Q: What Grüneisen parameter has been measured for GeO2 (amorphous, thermal, low-temperature limit, extrapolated to 0 K, 0 K)?
A: -1.3.

Task: give the experimental result for Pd.
Answer: Grüneisen parameter 2.28

Task: give the experimental result for SiO2 (stishovite).
Answer: Grüneisen parameter 1.2

Task: give the experimental result for SrO (Fm-3m, rock salt, thermodynamic, from expansion, bulk modulus and heat capacity, 298 K).
Answer: Grüneisen parameter 1.743

Q: What Grüneisen parameter has been measured for KCl (Fm-3m, rock salt, 295 K)?
A: 1.392.

Q: What Grüneisen parameter has been measured for C (hexagonal graphite, along c, 273 K)?
A: 0.8.

Q: What Grüneisen parameter has been measured for KCl (lattice part, limit T near 0 K, as -dlnTheta0/dlnV)?
A: 0.32.

Q: What Grüneisen parameter has been measured for SiO2 (α, hexagonal, high-temperature value)?
A: 0.7.

Task: give the experimental result for Ca3Al2Si3O12 (garnet, 298 K).
Answer: Grüneisen parameter 1.05

Task: give the experimental result for Fe (298 K).
Answer: Grüneisen parameter 1.7

Task: give the experimental result for Pd (at normal volume (V/V0 = 1)).
Answer: Grüneisen parameter 2.18

Q: What Grüneisen parameter has been measured for MgAl2O4 (Fd-3m, spinel, high-temperature limit)?
A: 1.4.

Q: What Grüneisen parameter has been measured for AgCl (Fm-3m, rock salt, 295 K)?
A: 2.316.

Q: What Grüneisen parameter has been measured for LiCl (Fm-3m, rock salt, 295 K)?
A: 1.809.

Task: give the experimental result for Rh (from cV/beta extrapolated to 0 K).
Answer: Grüneisen parameter 2.2

Task: give the experimental result for Ni (derived from tabulated expansion, bulk modulus, density and specific heat).
Answer: Grüneisen parameter 1.778

Q: What Grüneisen parameter has been measured for RbBr?
A: 1.27.

Q: What Grüneisen parameter has been measured for NaBr (Fm-3m, NaCl structure, low-temperature limit (T to 0 K))?
A: 0.99.

Task: give the experimental result for NaF (Fm-3m, rock salt, from expansion, bulk modulus, heat capacity, 295 K).
Answer: Grüneisen parameter 1.499

Q: What Grüneisen parameter has been measured for Sn?
A: 2.14.

Task: give the experimental result for KI (polycrystal, low-temperature limit).
Answer: Grüneisen parameter 0.28

Task: give the experimental result for MgF2 (P42/mnm, rutile, using Hill average bulk modulus, 298 K).
Answer: Grüneisen parameter 1.216

Q: What Grüneisen parameter has been measured for Pb (Fm-3m, fcc)?
A: 2.73.

Q: What Grüneisen parameter has been measured for Pd (298 K)?
A: 2.4.